Experimental results

| formula | smallest direct gap [eV], measured |
|---|---|
| Mg2Sn | 1.2 |
| AlSb (cubic, at the Γ point, 4.2 K) | 2.3 |
| HgGa2Se4 (I-4, thiogallate, optical, 300 K) | 1.95 |
| Mg2Ge (antifluorite, E0 transition at k = 0, tentative assignment, electroreflectance) | 1.64 |